As measured, CdTe (cubic) is found to have a static permittivity of 9.7. Na0.375Bi0.625Ti0.75Mg0.125Hf0.125O3 (ceramic, 298 K) was studied experimentally, and its static permittivity equals 430. As measured, Si (at 10 kHz, 298 K) is found to have a static permittivity of 12. LiNbO3 (at 1 MHz, along c) was studied experimentally, and its static permittivity equals 30. BaSO4 (orthorhombic, along b) was studied experimentally, and its static permittivity equals 12.5. BaTiO3 (unclamped, along a) was studied experimentally, and its static permittivity equals 3700. As measured, Sr2La4Ti5O18 (ceramic, microwave) is found to have a static permittivity of 48. LiNbO3 (unclamped, congruent, 1 mol% ZrO2, along a, 298 K) was studied experimentally, and its static permittivity equals 84.